Reported measurements

GaN (chemically cleaned, air-exposed surface, with Ni) by measurement -> Schottky barrier for electrons 1.1 eV
Ge (n-type, vacuum-cleaved surface, with Au, 300 K) by measurement -> Schottky barrier for electrons 0.45 eV
GaN (film, 5e+16 carriers per cm³, n-type, MBE, as-grown surface, with Ni) by measurement -> Schottky barrier for electrons 0.8 eV
GaAs (contact annealed at 300-350 C, reacted to PtAs2 and PtGa, with Pt) by measurement -> Schottky barrier for electrons 0.86 eV
Si (n-type, barrier lowering neglected, with W, 300 K) by measurement -> Schottky barrier for electrons 0.67 eV
GaAs ((100) face, zero-bias barrier, ideality factor 1.1, unpassivated surface, with Ag, 298 K) by measurement -> Schottky barrier for electrons 0.82 eV
AlAs (n-type, highest reported value, with Au, 300 K) by measurement -> Schottky barrier for electrons 1.2 eV
InSb (n-type, with Al, 77 K) by measurement -> Schottky barrier for electrons 0.18 eV
GaAs ((100) face, n-type, with Fe) by measurement -> Schottky barrier for electrons 0.72 eV
SiC (P63mc, (0001) face, 6H, n-type, Si-face, contact annealed at 400 C, with Ti) by measurement -> Schottky barrier for electrons 0.97 eV
GaAs (n-type, with Pd) by measurement -> Schottky barrier for electrons 0.9 eV
Si (n-type, etched surface, with Al) by measurement -> Schottky barrier for electrons 0.5 eV
Si ((111) face, n-type, Au sputter-deposited at 7e-3 mbar, after annealing at 150 C, with Au) by measurement -> Schottky barrier for electrons 0.76 eV
CdS (chemically prepared surface, with Au, 298 K) by measurement -> Schottky barrier for electrons 0.66 eV
GaAs (film, 1e+16 carriers per cm³, MOCVD-grown GaAs, metal deposited in UHV, with V) by measurement -> Schottky barrier for electrons 0.8 eV
Si (n-type Si, clean contact before reaction with Al, with PtSi) by measurement -> Schottky barrier for electrons 0.85 eV
GaAs (n-type, highest reported value, with Pt, 300 K) by measurement -> Schottky barrier for electrons 0.98 eV
GaAs (Pt/Ni bilayer contact, unreacted, up to 200 C, with Ni) by measurement -> Schottky barrier for electrons 0.88 eV
ZnO ((0001) face, O-terminated, n-type, with Pd) by measurement -> Schottky barrier for electrons 1.1 eV
Si (n-type Si, with YSi2) by measurement -> Schottky barrier for electrons 0.39 eV
InP (n-type, with Pt) by measurement -> Schottky barrier for electrons 0.51 eV
Ge (n-type, sputtered, annealed at 350 C, 1 nm Ti-Ge-N interlayer, with TiN) by measurement -> Schottky barrier for electrons 0.18 eV
SiC (P63mc, 6H, n-type, C-face, with Pd) by measurement -> Schottky barrier for electrons 1.6 eV
GaAs ((110) face, n-type, in situ UHV-prepared contact, with Au) by measurement -> Schottky barrier for electrons 0.92 eV